Measured properties

Measurements on Ni (99% pure) yield a Curie temperature of 631 K. Measurements on EuFe4P12 (Im-3, filled skutterudite, approximate) yield a Curie temperature of 100 K. Measurements on Ni50Mn35.5In14.5 (Fm-3m, polycrystal, L2_1 austenite, ribbon annealed 10 min at 1048 K) yield a Curie temperature of 302 K. By experiment, one obtains for Fe2O3 (maghemite (γ)) a Curie temperature of 890 K.